Measured properties

## Ba (film, at 500 nm)
Measured results
refractive index: 0.85

## MgF2 (P42/mnm, at 1083 nm, sellaite, along c, 292.65 K)
Measured results
refractive index: 1.3846

## Al2O3 (R-3c, at 5000 nm, sapphire, in the basal plane)
Measured results
refractive index: 1.62

## CaSO4 (at 589 nm, anhydrite (natural, orthorhombic), middle principal value)
Measured results
refractive index: 1.576

## Al9HSi4Fe2O24 (C2/m, at 589 nm, staurolite, middle principal value)
Measured results
refractive index: 1.744

## LiYF4 (Nd-doped laser crystal, along c)
Measured results
refractive index: 1.4704

## RbCr(SO4)2(H2O)12 (at 589 nm, alum)
Measured results
refractive index: 1.4815

## ZnO (P63mc, at 450 nm, wurtzite, along c)
Measured results
refractive index: 2.123

## SrCl2(H2O)2 (C2/c, at 589 nm, monoclinic, middle principal value)
Measured results
refractive index: 1.5948

## InP (at 1500 nm, 298 K)
Measured results
refractive index: 3.172

## ZnS (at 589.3 nm, birefringent (uniaxial) form, in the basal plane)
Measured results
refractive index: 2.356

## Mn3Al2(SiO4)3 (Ia-3d, at 589 nm, garnet, pure synthetic end member)
Measured results
refractive index: 1.8

## (NH4)2Mn(SO4)2(H2O)6 (yellow light, middle principal value)
Measured results
refractive index: 1.484

## As2S3 (amorphous, film, at 1060 nm)
Measured results
refractive index: 2.47

## Al2SiO5 (at 589 nm, sillimanite, mean of principal indices)
Measured results
refractive index: 1.666

## Na2Ca2(Al2Si3O10)3(H2O)8 (at 589 nm, mesolite, single value listed)
Measured results
refractive index: 1.506

## HgO (Pnma, at 589 nm, montroydite, greatest principal value)
Measured results
refractive index: 2.65

## CaCuAlSi2O6(OH)3 (C2/m, at 589 nm, papagoite, greatest principal value)
Measured results
refractive index: 1.672

## Na6Be6Si14O37 (at 589 nm, greatest principal value)
Measured results
refractive index: 1.545

## BaCdCl4(H2O)4 (at 589 nm, greatest principal value)
Measured results
refractive index: 1.653

## Ge (film, over 1000 A thick, IR)
Measured results
refractive index: 4.17

## Ca2Al2V(SiO4)(Si2O7)O(OH) (P21/m, at 589 nm, mukhinite, middle principal value)
Measured results
refractive index: 1.733

## Mg(NO3)2(H2O)6 (at 589 nm, nitromagnesite, greatest principal value)
Measured results
refractive index: 1.506

## KCl (at 202.6 nm)
Measured results
refractive index: 1.7077

## ZnTe (at 633 nm, cubic)
Measured results
refractive index: 2.99

## K2(UO2)2(VO4)2(H2O)3 (at 589 nm, carnotite, single value)
Measured results
refractive index: 1.93

## SiO2 (amorphous, at 587.56 nm, synthetic fused silica, 293 K)
Measured results
refractive index: 1.4585

## K3ZrF7 (at 589 nm, cubic)
Measured results
refractive index: 1.408

## Al2O3 (R-3c, at 5577 nm, sapphire, in the basal plane, 297 K)
Measured results
refractive index: 1.5864

## Na2Ti2O3(SiO3)2 (at 589 nm, middle principal value)
Measured results
refractive index: 2.01

## PbS (at 193 nm, 298 K)
Measured results
refractive index: 0.95

## ZnSe (at 10600 nm, cubic)
Measured results
refractive index: 2.39